Laboratory data

Q: What heat capacity has been measured for Fe?
A: 24.92 J/(mol K).

Task: give the experimental result for Cr (293 K).
Answer: heat capacity 23.4 J/(mol K)

Q: What heat capacity has been measured for Mg (P63/mmc, hcp, mean over 0-100 C, 273 to 373 K)?
A: 25.3 J/(mol K).

Q: What heat capacity has been measured for Pu (monoclinic, 298 K)?
A: 34.2 J/(mol K).

Task: give the experimental result for Fe (approximate, at ordinary temperatures).
Answer: heat capacity 26.3 J/(mol K)

Task: give the experimental result for Se (grey, 298 K).
Answer: heat capacity 24.9 J/(mol K)

Q: What heat capacity has been measured for CaCO3 (R-3c, calcite, 300 K)?
A: 83.82 J/(mol K).

Task: give the experimental result for ZrB2 (P6/mmm, AlB2 type).
Answer: heat capacity 44.3 J/(mol K)

Task: give the experimental result for FeSi2 (293 K).
Answer: heat capacity 66.15 J/(mol K)

Q: What heat capacity has been measured for Pt (293 K)?
A: 25.89 J/(mol K).

Q: What heat capacity has been measured for Rh2O3 (298 K)?
A: 103.8 J/(mol K).

Q: What heat capacity has been measured for Nb (labelled as constant-volume specific heat, 300 K)?
A: 24.9 J/(mol K).

Q: What heat capacity has been measured for Mg2Si (298 K)?
A: 67.86 J/(mol K).

Task: give the experimental result for Sb2Se3 (298.15 K).
Answer: heat capacity 124.9 J/(mol K)

Task: give the experimental result for Au (interpolated between 273 and 323 K, 300 K).
Answer: heat capacity 25.2 J/(mol K)

Q: What heat capacity has been measured for Hg2Cl2 (298.15 K)?
A: 101.9 J/(mol K).

Task: give the experimental result for PbS (298 K).
Answer: heat capacity 50.25 J/(mol K)

Q: What heat capacity has been measured for Na2CO3(H2O)10?
A: 540 J/(mol K).

Q: What heat capacity has been measured for C (graphite, commercial reactor-grade blocks, 298 K)?
A: 8.64 J/(mol K).

Task: give the experimental result for Th (Fm-3m, fcc (α-Th), 293 K).
Answer: heat capacity 27.32 J/(mol K)

Q: What heat capacity has been measured for Ni (approximate value, 294 K)?
A: 25.8 J/(mol K).

Q: What heat capacity has been measured for KI (fcc, 298 K)?
A: 52.9 J/(mol K).

Task: give the experimental result for Al2(SO4)3(H2O)17 (307 K).
Answer: heat capacity 959 J/(mol K)

Task: give the experimental result for SnO2 (cassiterite, 290 to 320 K).
Answer: heat capacity 56.4 J/(mol K)

Task: give the experimental result for Si3N4 (ceramic, commercial substrate, likely contains sintering aids, 298 K).
Answer: heat capacity 95.2 J/(mol K)

Q: What heat capacity has been measured for Gd3Sc2Ga3O12 (garnet, Cr-doped)?
A: 386 J/(mol K).

Q: What heat capacity has been measured for Sb2Se3 (298 K)?
A: 127 J/(mol K).

Task: give the experimental result for Ce.
Answer: heat capacity 26.2 J/(mol K)

Q: What heat capacity has been measured for Fe3O4 (magnetite, mean over 0 to 100 C, 273 to 373 K)?
A: 162 J/(mol K).

Task: give the experimental result for Na2SO3 (298 K).
Answer: heat capacity 120.2 J/(mol K)

Task: give the experimental result for Ti (P63/mmc, α, hexagonal close-packed, 298 K).
Answer: heat capacity 25.01 J/(mol K)

Task: give the experimental result for Si (298 K).
Answer: heat capacity 20.03 J/(mol K)